Values from experiment

formula, source, formation enthalpy [kcal/mol]
ThCl4(H2O)2 (298 K), experimental, -437.4
CrCl3 (291 K), experimental, -143
Na4P4O12 (298 K), experimental, -1169.4
AlI3 (298 K), experimental, -75
(NH4)2Cr2O7 (298 K), experimental, -440.8
Zn3P2 (298 K), experimental, -38
WO2Br2 (298 K), experimental, -170.3
BaMnO4, experimental, -282